Values from experiment

By experiment, one obtains for HoP5O14 (type I, high-pressure form) a monoclinic angle β of 90.54 °.

By experiment, one obtains for NaPO3 (B) a monoclinic angle β of 85.7 °.